Measured properties

| composition | linear thermal expansion coefficient [10⁻⁶/K], lab-measured |
|---|---|
| CrSi2 | 13 |
| Se (93 to 273 K) | 37.2 |
| KGd(WO4)2 (Yb-doped, principal axis of thermal expansion, along X2') | 2.83 |
| Ca3Al2Si3O12 (grossular, 298 K) | 6.9 |
| Pt (Fm-3m, fcc, 293 K) | 9 |
| LiAlSiO4 (β-eucryptite, heat treated, along a) | 6.9 |
| Be (mean coefficient, 1111 K) | 19.8 |
| Fe (mean over 0 to 100 °C, 273.15 to 373.15 K) | 11.9 |
| Ta2Be17 (polycrystal, 300 to 1255 K) | 14 |
| Nd0.07Y0.93Ca4O(BO3)3 (along X, 298 to 572.5 K) | 10.9 |
| Mn | 23.04 |
| Ni (293 to 473 K) | 14.2 |
| CdSe (P63mc, wurtzite, in the basal plane, 300 K) | 4.4 |
| La0.9Sr0.1Cr0.95V0.05O3 (ceramic) | 9.87 |
| Pt (Fm-3m, fcc, 273 to 1273 K) | 9.9 |
| HfO2 (530 to 1120 K) | 6.84 |
| Sn (in the basal plane, 4 K) | -0.01 |
| Al2O3 (alpha (corundum), along c, 1200 K) | 8.7 |
| RbTiOPO4 (orthorhombic, along b) | 13.7 |
| Al2O3 (ceramic, α, 99% alumina ceramic) | 6.7 |
| GaPO4 (F-43m, powder, high-cristobalite, above the low-high cristobalite transition) | 7.17 |
| TaBe12 (mean, 80-1800 F, 300 to 1255 K) | 13.7 |
| Al2O3 (along a) | 7.5 |
| MnSiO3 (pyroxmangite, along b, 297 to 1073 K) | 13.8 |
| Fe (heavily rounded value) | 12 |
| Al2O3 (approximate) | 8 |
| TiB2 (298 to 1973 K) | 7.9 |
| Pu (α, along a, 294 to 377 K) | 66 |
| Cr2GeC (211 MAX phase, along c) | 17.6 |
| Cu (500 K) | 18 |
| Hf (mean coefficient up to this temperature, 1250 K) | 5.94 |
| K2FeCl5(H2O) (along b, 298 K) | 46 |